Researchers measured (NH4)2Ce(NO3)6 (to O(1) of one bidentate nitrate, for Ce-O) and found that its bond length is 2.514 Å.

Researchers measured AgSbS2 (miargyrite, shortest, Ag(2) site, for Ag-S) and found that its bond length is 2.36 Å.

Researchers measured RbCl (Fm-3m, NaCl structure, for Rb-Cl, 298 K) and found that its bond length is 3.2949 Å.

When Rb3H(SeO4)2 (O half H donor, half acceptor (disordered H), for Se-O) is measured, the bond length is 1.692 Å.

When Zr(HPO4)2(H2O) (α, average over phosphate O-H, for O-H) is measured, the bond length is 0.99 Å.

Researchers measured PbMoO4 (I41/a, scheelite, mean distance in tetrahedron, for Mo-O) and found that its bond length is 1.772 Å.

Researchers measured AgTlSe2 (film, hP24, for Ag-Tl) and found that its bond length is 3.15 Å.

Researchers measured CeO2 (CaF2 type, for Ce-O) and found that its bond length is 2.34 Å.

When Ca6FeN5 (P63/mcm, for Fe-N) is measured, the bond length is 1.77 Å.

Researchers measured NH4H2AsO4 (I, for O-H) and found that its bond length is 1.19 Å.

When Cs2(Ni(H2O)6)3(HPO3)4 (C2/m, monoclinic, average over NiO6 octahedra, for Ni-O) is measured, the bond length is 2.05 Å.

Researchers measured Li (Fm-3m, A1 (fcc), formed by shear at low temperature, for Li-Li, 77 K) and found that its bond length is 3.12 Å.

Researchers measured Y2SiO5 (X1, monoclinic, shortest, Y2 site (seven-coordinated), for Y-O) and found that its bond length is 2.231 Å.

When PuNi2 (Fd-3m, Cu2Mg type, for Ni-Ni) is measured, the bond length is 2.525 Å.

Researchers measured I2O5 (I2-O3, terminal, for I-O) and found that its bond length is 1.83 Å.

Researchers measured Ru2Ge3 (Pbcn, orthorhombic Ru2Ge3 type, for Ru-Ge) and found that its bond length is 2.383 Å.

Researchers measured Ca0.75Dy0.25S1.125 (Fm-3m, powder, NaCl type, mean cation-S distance, cation vacancies, prepared at 1200 C, for (Ca,Dy)-S) and found that its bond length is 2.836 Å.

When BaMo6S8 (R-3, Chevrel phase, average of two intracluster distances, for Mo-Mo, 300 K) is measured, the bond length is 2.684 Å.

When Sn (metallic tin, four nearest neighbours, for Sn-Sn) is measured, the bond length is 3.02 Å.

When Tb2(OH)4SO4(H2O)2 (powder, shortest rare earth-hydroxyl oxygen distance, for Tb-O) is measured, the bond length is 2.376 Å.

Researchers measured BP (for B-P) and found that its bond length is 1.96 Å.

Researchers measured S3N2Cl2 (P21, S1-N1 bond in ring cation, for S-N) and found that its bond length is 1.617 Å.

When S (rhombohedral, within S6 ring, for S-S) is measured, the bond length is 2.057 Å.

When ErRh4B4 (I41/acd, LuRu4B4 type, for Er-B) is measured, the bond length is 2.95 Å.